According to lab measurements, FeWO4 (ferberite (wolframite type)) has a monoclinic angle β of 90 °.
In the laboratory, PdP2 (NiP2 type) shows a monoclinic angle β of 111.8 °.
According to lab measurements, Na2H2P2O7(H2O)6 has a monoclinic angle β of 117.6 °.
In the laboratory, Rb3H(SeO4)2 shows a monoclinic angle β of 102.91 °.
In the laboratory, Gd3Ni19B10 (298 K) shows a monoclinic angle β of 91.5 °.
According to lab measurements, YbIr3B2 (ErIr3B2 type) has a monoclinic angle β of 91.3 °.
According to lab measurements, Ca4ErO(BO3)3 has a monoclinic angle β of 101.18 °.
In the laboratory, KGaGeS4 (monoclinic, 115 K) shows a monoclinic angle β of 111.95 °.